compound	heat capacity (lab-measured) [J/(mol K)]
Co2SiO4 (300 K)	134
CdSe (α, 298 K)	49.43